Reported measurements

formula, source, unit cell
"Pb2ZnF6 (P42/nbc, tetragonal)", experimental, "a = 7.92 Å, c = 16.33 Å"
"NaNbO3 (powder, orthorhombic, Pmc21, 298 K)", experimental, "a = 7.763 Å, b = 5.514 Å, c = 5.566 Å"
"Cu2ZnSn(S0.85Se0.15)4 (I-4, film, kesterite, Cu-poor, Zn-poor polycrystalline film)", experimental, "a = 5.497 Å, c = 10.899 Å"
Al3(UO2)(PO4)3(OH)2(H2O)13 (moreauite), experimental, "a = 23.41 Å, b = 21.44 Å, c = 18.34 Å"
"Mn15Si26 (I-42d, Nowotny chimney ladder)", experimental, c = 65.311 Å
Ag2MnSnS4 (orthorhombic), experimental, b = 6.964 Å
"EuTe (Fm-3m, NaCl type, 298 K)", experimental, a = 6.594 Å
FeCe2S4 (monoclinic superstructure), experimental, "a = 16.47 Å, b = 10.77 Å, c = 13.89 Å"
"InP (F-43m, zincblende)", experimental, a = 5.873 Å
Sb2S1.5Se1.5, experimental, "a = 11.626 Å, b = 3.917 Å, c = 11.468 Å"
Pb2MgTeO6 (cubic), experimental, a = 7.984 Å
"TlBr (Pm-3m, CsCl type)", experimental, a = 3.978 Å
"Fe0.2Ni0.8 (fcc, 298 K)", experimental, a = 3.54 Å
"NdFe10SiC0.5 (I41/amd, filled BaCd11 type)", experimental, "a = 10.037 Å, c = 6.495 Å"
Yb2(OH)5NO3(H2O)2, experimental, "a = 6 Å, b = 18.589 Å, c = 3.756 Å"
CaV6O16(H2O)9 (hewettite), experimental, "a = 12.23 Å, b = 3.605 Å"